Measured properties

SeO2 (selenolite, tetragonal, 299 K) was studied experimentally, and its density equals 4.161 g/cm³. As measured, BN (hexagonal, graphite-like, crystal specific gravity) is found to have a density of 2.25 g/cm³. As measured, Mg3BN3 (tetragonal, high-pressure phase) is found to have a density of 2.75 g/cm³. Cr2UO6 (powder, calculated from X-ray cell) was studied experimentally, and its density equals 7.31 g/cm³.